## MnO2 (pyrolusite, isotropic sections)
Measured results
Vickers hardness: 279 kgf/mm²

## ZrN (microhardness)
Measured results
Vickers hardness: 1900 kgf/mm²